Laboratory data

compound, source, core-level binding energy [eV]
"BN (monolayer, hexagonal, 1s, monolayer on Cu foil, for N)", experimental, 398.2
"CuO (1s, approximate, C 1s = 284.6 eV reference, for O)", experimental, 529.7
"C (monolayer, graphene, 1s, for C)", experimental, 284.6
"Ti2O3 (film, Ti 2p1/2, fitted component of mixed oxynitrided surface layer, for Ti)", experimental, 462.87
"Hf0.59Sn0.27Ti0.34O2 (film, 3d3/2, PEALD film with C and Cl impurity, for Sn)", experimental, 495.79
"CuO (powder, 2p3/2, for Cu)", experimental, 933.12
"Ce (4d3/2, for Ce)", experimental, 109
"Zr (3d5/2, for Zr)", experimental, 178.8
"SiO2 (amorphous, film, 1s, for O)", experimental, 533
"Ga (2p3/2, relative to Fermi level, for Ga)", experimental, 1116.7
"CaCl2 (2p3/2, for Ca)", experimental, 347.8
"CuInSe2 (film, 2p3/2, for Cu)", experimental, 931.8
"YF3 (4s, for Y)", experimental, 47
"Tm2O3 (O 1s, average of database entries, for O)", experimental, 531.2
"La0.6Sr0.4Co0.2Fe0.8O3 (ceramic, Sr 3d5/2, lowest-energy component from curve fit, oxygen-deficient (3-delta), for Sr)", experimental, 131.6
"Eu(IO3)3 (3d5/2, relative to vacuum level, for Eu)", experimental, 1143
"Cu (2p1/2, for Cu)", experimental, 952.3
"CuCl (F-43m, film, zinc blende, Cl 2p3/2, unsputtered surface, for Cl)", experimental, 199
"Cs (O3, for Cs)", experimental, 12
"Ni (3p3/2, relative to Fermi level, for Ni)", experimental, 66.2
"Sm2SrAl2O7 (powder, 1s, component assigned to Sr-O bonds, for O)", experimental, 530.1
"Mo0.9Re0.1S2 (4f7/2, Re-Re dimer, for Re)", experimental, 41.4
"K8CeMo12O42 (1s, C 1s = 285 eV, for O)", experimental, 530.6
"Ge (3d, for Ge)", experimental, 29.4
"K2BeF4 (powder, 2p3/2, relative to vacuum, charging-corrected with C 1s = 290.0 eV, for K)", experimental, 298.5
"Y (3s, for Y)", experimental, 392
"Pt0.6Au0.4 (4f5/2, for Pt)", experimental, 74
"NaF (1s, C 1s = 285.0 eV reference, for Na)", experimental, 1071.6
"Au (4p3/2, for Au)", experimental, 546.4
"KPF6 (2p3/2, charging-corrected, relative to vacuum, for K)", experimental, 299.3
"Si32.1C12.8N55.1 (film, 2p, Si-N bonding, mixed crystalline and amorphous film, for Si)", experimental, 102.7
"TiO2 (film, 1s, UV-treated film with oxygen vacancies, for O)", experimental, 530.13